Task: give the experimental result for HoDyYGdTb (dhcp, to dfcc, on compression).
Answer: transition pressure 40.2 GPa

Task: give the experimental result for Tl (II, to Tl III, 298 K).
Answer: transition pressure 3.67 GPa

Q: What transition pressure has been measured for CdTe (cinnabar, to NaCl structure, on pressure increase, 298 K)?
A: 3.9 GPa.

Task: give the experimental result for Mg2SiO4 (γ (spinel), decomposes to perovskite + periclase, 1273 K).
Answer: transition pressure 24.8 GPa

Q: What transition pressure has been measured for Ge2Sb2Te5 (metastable distorted rocksalt, to amorphous, onset, approximate)?
A: 10 GPa.

Task: give the experimental result for Rb (Rb IV, to Rb V (tetragonal, Cs IV type), 298 K).
Answer: transition pressure 19 GPa

Q: What transition pressure has been measured for Ge (Fd-3m, diamond, to Ge II (beta-tin structure))?
A: 10.7 GPa.

Task: give the experimental result for KHSO4 (between modifications III and IV, 389.6 K).
Answer: transition pressure 0.2942 GPa

Task: give the experimental result for ZnTe (F-43m, powder, zinc blende, to high-pressure phase I (hexagonal cell), on compression, 298 K).
Answer: transition pressure 9.6 GPa

Task: give the experimental result for Gd (hR9, to hP4).
Answer: transition pressure 6.5 GPa

Task: give the experimental result for BaWO4 (I41/a, scheelite, to monoclinic fergusonite structure, 298 K).
Answer: transition pressure 7.1 GPa

Q: What transition pressure has been measured for SiO2 (P42/mnm, rutile, to CaCl2 type)?
A: 50 GPa.